Reported measurements

Measurements on Sb (773 K) yield a thermal conductivity of 18.608 W/(m K).

Measurements on Al (99.5% purity, dense, 293 K) yield a thermal conductivity of 235 W/(m K).

Measurements on BeO (ceramic, sintered, 3-7% porosity, 1273 K) yield a thermal conductivity of 19.2 W/(m K).

Measurements on LiLuF4 (I41/a, scheelite, undoped, along a) yield a thermal conductivity of 5 W/(m K).

By experiment, one obtains for Al2SiO5 (sillimanite, 1273 K) a thermal conductivity of 3.3 W/(m K).

By experiment, one obtains for BaB2O4 (beta, along c, 298 K) a thermal conductivity of 1.6 W/(m K).

Measurements on BiCuSeO (polycrystal, 300 K) yield a thermal conductivity of 1.05 W/(m K).

Measurements on TiN (293 K) yield a thermal conductivity of 19.3 W/(m K).